Experimental results

composition	static permittivity (lab-measured)
MgO (293 K)	9.1
BaTi0.95Ni0.05O3 (ceramic, microwave frequency, oxygen-deficient (O3-delta))	56
CsH3(SeO3)2 (component 22, at 0.1 MHz, 273 K)	63
BaO (Fm-3m, rocksalt)	34
BaTiO3 (tetragonal, at microwave frequencies, along c)	80
InP (at high frequency)	12.4
SiO2 (α-quartz, clamped, in the basal plane)	4.435
Hf0.45Zr0.55O2 (film, approximate, at zero bias, mixed-phase film near morphotropic phase boundary, annealed at 650 °C)	67
BaTiO3 (approximate, highly temperature-sensitive, 298 K)	1200
Pb0.9Sr0.1Zr0.53Ti0.47O3 (ceramic, poled ceramic, along poling axis, constant stress, 298 K)	1129
KH2AsO4 (constant stress (unclamped), along c)	21
SiO2 (along z axis, along c)	4.27
Ba4Sm9.333Ti18O54 (ceramic, at microwave frequency)	80.8
LiNbO3 (X-cut shear-mode transducer plate, along a)	44
La4Mg3W3O18 (ceramic, at microwave frequency)	23.6
Ba4.5Sm9Ti18O54 (ceramic, microwave frequency, sintered without hot pressing)	82
Al2O3 (ceramic, at 100 GHz)	9.6
CdS (P63mc, wurtzite, along c)	10.3
RbHSO4 (eps22, at 100 kHz, along b, 298 K)	8
ZnSnP2 (I-42d, chalcopyrite, in the basal plane)	10
Na2WO4 (ceramic, microwave frequency, cold sintered, optimized sintering and heat treatment)	5.7
ZnO (film, sputtered film encapsulated by SiO2 layers)	10.3
SrTiO3 (Pm-3m, cubic perovskite, approximate value)	270
Mg1.92Cu0.08SiO4 (Pnma, ceramic, forsterite, at microwave frequency)	6.35
Si (high-resistivity substrate, microwave)	11.9
Ba3ZnTa2O9 (ceramic, perovskite, at 12 GHz, sintered 1350 C 120 h, density 7.73 g/cm3)	29.5
Al2O3 (R-3c, ceramic, α, 99% alumina ceramic, 298 K)	9.6
SiO2 (quartz)	4.58
SrHf0.5Ti0.5O3 (film, epitaxial film, grown at 750 °C)	62.8
GaAs (semi-insulating)	12.9
Ba8Ta6Ni0.25Zn0.75O24 (ceramic, microwave frequency)	27.7
CaF2 (Fm-3m, fluorite, colourless, 298 K)	6.8